Laboratory data

In the laboratory, Si3N4 (ceramic, dense, single-phase, 298 K) shows a Young's modulus of 320 GPa.
In the laboratory, BN (ceramic, α, hot-pressed, along perpendicular to hot-pressing direction, 973 K) shows a Young's modulus of 3.53 GPa.
According to lab measurements, Sn (I41/amd, β-Sn (white)) has a Young's modulus of 52.9 GPa.
According to lab measurements, Pd16Ni64P20 (amorphous) has a Young's modulus of 106 GPa.
In the laboratory, MgAl2O4 (Fd-3m, ceramic, spinel, grain size 50-200 um, 298 K) shows a Young's modulus of 275 GPa.
In the laboratory, Ni (commercially pure nickel (Ni 200), 773 K) shows a Young's modulus of 177 GPa.
In the laboratory, Zn (polycrystal, textured sheet rolled to 2.27 mm, along rolling direction) shows a Young's modulus of 80.41 GPa.
In the laboratory, Ti2AlN (polycrystal, field-assisted sintered for 0.25 h, initial Al ratio 1.02, 298 K) shows a Young's modulus of 252 GPa.
According to lab measurements, Si3N4 (ceramic, alpha/beta phase ratio 40/60, field-assisted sintered) has a Young's modulus of 322 GPa.
According to lab measurements, Rh (low reliability, 293 K) has a Young's modulus of 379 GPa.
According to lab measurements, GaAs (F-43m, zincblende, isotropic polycrystal average) has a Young's modulus of 120.4 GPa.
According to lab measurements, SiC (1573 K) has a Young's modulus of 350 GPa.
In the laboratory, Sb shows a Young's modulus of 56 GPa.
According to lab measurements, Au (polycrystal, as cast) has a Young's modulus of 80.6 GPa.
In the laboratory, Al2O3 (continuous melt-grown whisker, along filament axis, supplier data) shows a Young's modulus of 462 GPa.
In the laboratory, Cu (290 K) shows a Young's modulus of 118.1 GPa.